Mg0.9090Al0.0910 (400 K) by measurement -> resistivity 19 μΩ cm
Cs (Im-3m, bcc, 273 K) by measurement -> resistivity 18 μΩ cm
Ni (conductivity, rounded to integer) by measurement -> resistivity 7.1 μΩ cm
Ag (Fm-3m, fcc, 293 K) by measurement -> resistivity 1.6 μΩ cm